Reported measurements

compound	thermal conductivity (experimental) [W/(m K)]
Na (361.1 K)	120
AgInSe2 (I-42d, chalcopyrite, 300 K)	3